Reported measurements

composition	saturation magnetostriction (measured) [10⁻⁶]
Ni (along [111], 77 K)	-28
Fe (polycrystal, fibre-textured wire, no tension, longitudinal)	-4
Fe (298 K)	-8
Ni83.3Co0.8Mn13.7 (polycrystal, quenched, disordered, 90 K)	-7.4
La0.6Lu2.1Sm0.3Ga0.9Fe4.1O12 (Ia-3d, film, garnet, along [111])	-1.7
Mn0.85Fe2.15O4 (along [111], 300 K)	16
Co0.5Fe0.5 (bulk, peak near this composition)	75
Co70Fe30 (polycrystal, directionally solidified, annealed at 860 C, quenched, 298 K)	180
Co (dense planes)	-50
Ni0.796Fe0.204 (furnace cooled, more nearly disordered, along [100], 298 K)	7.9
Fe0.83Ga0.17 (along [100], 298 K)	207
Ni60Fe10Co30 (approximate value, 298 K)	-5
Fe3Al (ordered superlattice)	37
Fe0.957Mo0.043 (along [100], 293 K)	39
Fe0.879Si0.121 (polycrystal, Fe-6.5 wt% Si, rapidly quenched ribbon)	0.6
MnFe2O4 (Fd-3m, spinel, along [100], 298 K)	-25
Ni (cubic, along [111])	-24
(MnO)20(MgO)37(Fe2O3)43 (nominal oxide composition, along [111], 300 K)	-12.6
Ti0.56Fe2.44O4 (spinel, along [100], 80 K)	990
CoFe2O4 (ceramic, sintered, highest value reached)	-197
Fe83Ga17 (value is (3/2) lambda100, not lambda100, along [100], 298 K)	311
Ni97.5Co0.5Mo1.85 (polycrystal, 90 K)	-29.5
MnFe2O4 (typical value)	-5
Fe81B13Si4C2 (amorphous)	40
Ni0.690Fe0.310 (furnace cooled, more nearly disordered, along [100], 298 K)	22.7
Fe3Al (disordered bcc, quenched, disordered, along [100])	50
Fe3Al (Fm-3m, D03, ordered, along [111], 298 K)	20
Ni0.796Fe0.204 (cooled at 1.2 C/h, more nearly ordered, along [111], 298 K)	2.1
Gd3Fe5O12 (along [111], 298 K)	-3
Fe0.512Ni0.488 (polycrystal, fcc, 50 wt% Ni, 87 K)	26.8
Fe0.982Sn0.018 (along [100], 293 K)	12
Tb (hcp, approximate, field along b above 6 kOe, along b, 78.7 K)	3400